Laboratory data

compound	standard entropy (lab-measured) [J/(mol K)]
NiSO4(H2O)6 (α, 298 K)	334